Laboratory data

## CuMnO2 (crednerite)
Measured results
unit cell: c = 5.892 Å

## Co(NH3)6I2 (J1_1 (K2PtCl6 type))
Measured results
unit cell: a = 10.93 Å

## Cu2Ba3Sn3Se10 (monoclinic)
Measured results
unit cell: a = 6.625 Å, b = 13.601 Å, c = 23.097 Å

## Na7Pa6F31 (R-3)
Measured results
unit cell: a = 14.81 Å, c = 9.85 Å

## ZrO2 (tetragonal, phase stable above about 1000 C)
Measured results
unit cell: a = 5.07 Å, c = 5.16 Å

## Y2FeSbO7 (Fd-3m, powder, pyrochlore)
Measured results
unit cell: a = 10.223 Å

## C (Fd-3m, film, diamond, stress-free value, polycrystalline CVD film)
Measured results
unit cell: a = 3.566 Å

## CuInS2 (I-42d, chalcopyrite)
Measured results
unit cell: c = 11 Å

## Nd0.18Gd0.18Ca0.518Sr0.122MnO3 (300 K)
Measured results
unit cell: a = 5.363 Å, b = 5.376 Å, c = 7.573 Å

## Sr(OH)2 (orthorhombic)
Measured results
unit cell: a = 6.12 Å, b = 9.892 Å, c = 3.919 Å

## PrOs4Sb12 (Im-3, filled skutterudite)
Measured results
unit cell: a = 9.302 Å

## Mg3Si2O5(OH)4 (antigorite, subcell of modulated superstructure, natural sample)
Measured results
unit cell: a = 5.435 Å, b = 9.243 Å, c = 7.27 Å